Reported measurements

According to lab measurements, BaTiO3 (ceramic, ceramic of density 5500 kg/m3, 293 K) has a Poisson's ratio of 0.28.
According to lab measurements, Cr2GeC (211 MAX phase) has a Poisson's ratio of 0.29.
In the laboratory, C (diamond, nu21 component, along [100]) shows a Poisson's ratio of 0.104.
According to lab measurements, Al (Fm-3m, fcc) has a Poisson's ratio of 0.348.
According to lab measurements, Si3N4 (ceramic, reaction-bonded then hot isostatically pressed, 99-100% dense) has a Poisson's ratio of 0.23.
In the laboratory, H2O (ice) shows a Poisson's ratio of 0.3301.
According to lab measurements, Fe (Im-3m, polycrystal, bcc, derived from measured elastic moduli) has a Poisson's ratio of 0.29.
According to lab measurements, SiC (polycrystal, CVD material) has a Poisson's ratio of 0.21.
In the laboratory, SiC (ceramic, sintered with additives) shows a Poisson's ratio of 0.14.
In the laboratory, RbCl (polycrystal, cubic, polycrystal average from single-crystal data, 293 K) shows a Poisson's ratio of 0.29.
According to lab measurements, Cs has a Poisson's ratio of 0.295.
In the laboratory, Cr2AlC (P63/mmc) shows a Poisson's ratio of 0.2.
In the laboratory, Si2N2O (ceramic, hot-pressed) shows a Poisson's ratio of 0.2.
In the laboratory, Nb (isotropic aggregate, 293 K) shows a Poisson's ratio of 0.397.
In the laboratory, Rh (Fm-3m, fcc, annealed, 298 K) shows a Poisson's ratio of 0.26.
In the laboratory, GaN shows a Poisson's ratio of 0.25.